Reported measurements

According to lab measurements, NiO (1s, for O) has a core-level binding energy of 529.2 eV. In the laboratory, P (1s, from valence band top, for P) shows a core-level binding energy of 2145.5 eV. According to lab measurements, Al (2p, doublet unresolved, for Al) has a core-level binding energy of 72.8 eV. According to lab measurements, Bi (5d5/2, for Bi) has a core-level binding energy of 23.9 eV. According to lab measurements, SnO2 (O 1s, for O) has a core-level binding energy of 530.5 eV. In the laboratory, Zn (M2,3 (3p), for Zn) shows a core-level binding energy of 87 eV. According to lab measurements, Nd (3p1/2 (M2), relative to Fermi level, for Nd) has a core-level binding energy of 1408 eV. According to lab measurements, Be (K, for Be) has a core-level binding energy of 111 eV.